With a gap of about 0.73 eV, AgTe is a semiconductor.

AgInSnSe4 is a semiconductor. Its gap is 0.94 eV.